Laboratory data

In the laboratory, Fe(OH)3 (298 K) shows a standard entropy of 105 J/(mol K).
In the laboratory, B4C (hexagonal, 298 K) shows a standard entropy of 27.1 J/(mol K).